Reported measurements

[measured] AgBiS2 (at 700 nm, matildite, R2, higher reflectance in polished section): reflectance = 46.1 %
[measured] Al (film, at 10000 nm, evaporated): reflectance = 99 %